Q: What transition pressure has been measured for Al2W3O12 (Pbcn, orthorhombic, to monoclinic, approximate)?
A: 0.28 GPa.